Experimental results

Task: give the experimental result for SnO2 (film, 4.4e+20 carriers per cm³, F-doped, spray deposited at 500-570 C).
Answer: electron mobility 37 cm²/(V s)

Task: give the experimental result for GaN (film, 2.4e+16 carriers per cm³, undoped, buffer layer grown at TMGa flow 70 umol/min, Hall, 298 K).
Answer: electron mobility 360 cm²/(V s)

Q: What electron mobility has been measured for InP (F-43m, 1e+17 carriers per cm³, zincblende, 300 K)?
A: 3200 cm²/(V s).

Q: What electron mobility has been measured for Ga2O3 (β, n-type, floating zone, along [001])?
A: 98 cm²/(V s).

Task: give the experimental result for InAs.
Answer: electron mobility 21000 cm²/(V s)

Q: What electron mobility has been measured for Hg0.85Cd0.15Te (polycrystal, n-type)?
A: 12000 cm²/(V s).

Q: What electron mobility has been measured for Si (1e+17 carriers per cm³, doping 1e17 cm-3, read from mobility-doping curves)?
A: 650 cm²/(V s).

Task: give the experimental result for SiC.
Answer: electron mobility 900 cm²/(V s)

Task: give the experimental result for Bi2S3 (polycrystal, 2.7e+19 carriers per cm³, n-type, doped with 0.5 mol% PbBr2, Hall, 298 K).
Answer: electron mobility 14.3 cm²/(V s)

Q: What electron mobility has been measured for Si (undoped, 298 K)?
A: 1330 cm²/(V s).

Q: What electron mobility has been measured for Al0.38Ga0.62N (film, 1.1e+19 carriers per cm³, undoped, n-type, before hydrogen plasma treatment)?
A: 1 cm²/(V s).

Task: give the experimental result for Si.
Answer: electron mobility 1250 cm²/(V s)